Measured properties

Cs2KYCl6 (Fm-3m, elpasolite (cubic K2NaAlF6 type)) by measurement -> unit cell a = 11.128 Å
MgZn2 (P63/mmc, MgZn2 type (C14)) by measurement -> unit cell a = 5.22 Å, c = 8.56 Å
Ho (P63/mmc, hcp, 298 K) by measurement -> unit cell a = 3.55 Å
K7.2Gd3.6(SO4)9 (powder, monoclinic, unique axis c) by measurement -> unit cell a = 13.39 Å, b = 18.18 Å, c = 13.347 Å
SmFe4As12 (Im-3, filled skutterudite) by measurement -> unit cell a = 8.3 Å
Pb4Gd6Si6O24(OH)2 (apatite, hydrothermally synthesized) by measurement -> unit cell a = 9.72 Å, c = 6.99 Å
Na2BeF4 (α (hexagonal), high-temperature phase) by measurement -> unit cell a = 5.27 Å, c = 6.96 Å
Na2Th(MoO4)3 (I41/a, scheelite) by measurement -> unit cell a = 5.3 Å, c = 11.58 Å
ScF3 (ScF3(II), orthorhombic, metastable phase made at 100 kbar) by measurement -> unit cell a = 6.058 Å, b = 6.558 Å, c = 4.238 Å
U (orthorhombic) by measurement -> unit cell a = 2.844 Å, b = 5.869 Å, c = 4.96 Å
YbCl2 (SrI2 type) by measurement -> unit cell c = 6.7 Å
C by measurement -> unit cell a = 3.567 Å
KFeGe3O8 (powder, hexagonal, high-pressure synthesis, tentative powder indexing) by measurement -> unit cell a = 7.99 Å, c = 6.99 Å
BiFeO3 (R3c, powder, rhombohedral) by measurement -> unit cell a = 5.578 Å, c = 13.862 Å
Mg0.8Cd0.2 (P63/mmc, hcp (A3)) by measurement -> unit cell a = 3.19 Å, c = 5.16 Å
AlMn3C (perovskite) by measurement -> unit cell a = 3.869 Å
GdMnB4 (YCrB4 type, 298 K) by measurement -> unit cell b = 11.51 Å
ErSb (Fm-3m, NaCl type) by measurement -> unit cell a = 6.106 Å
Gd1.7Pr1.15Bi0.15In0.12Ga0.65Fe4.23O12 (Ia-3d, garnet) by measurement -> unit cell a = 12.551 Å
BiF3 (Fm-3m, BiF3 type) by measurement -> unit cell a = 5.85 Å
Sn2P2S6 (monoclinic, second modification) by measurement -> unit cell a = 6.516 Å
Ga2.3Cu3.7Sc (1/1 approximant, Tsai-type) by measurement -> unit cell a = 13.472 Å
K2PbNi(NO2)6 (Fm-3, cubic) by measurement -> unit cell a = 10.578 Å
Rb2GaAs2 (monoclinic) by measurement -> unit cell a = 10.867 Å, b = 14.751 Å, c = 8.992 Å
Yb(Ba0.8Sr0.2)2Cu4O8 (124) by measurement -> unit cell a = 3.805 Å, b = 3.855 Å, c = 27.072 Å
CoI2 (P-3m1, CdI2 type) by measurement -> unit cell a = 3.96 Å, c = 6.65 Å
WCoB (TiNiSi type) by measurement -> unit cell a = 5.745 Å, b = 3.203 Å, c = 6.652 Å
SiO2 (high quartz, hexagonal) by measurement -> unit cell a = 5.01 Å, c = 5.47 Å
CaTl3 (cP4) by measurement -> unit cell a = 4.8 Å
K2Mg(MoO4)2(H2O)2 (powder, triclinic) by measurement -> unit cell a = 6.477 Å, b = 7.69 Å, c = 5.87 Å
Cu2MnGeS4 (orthorhombic) by measurement -> unit cell c = 6.243 Å
Gd2Cl2C2 by measurement -> unit cell a = 6.954 Å, b = 3.783 Å, c = 9.361 Å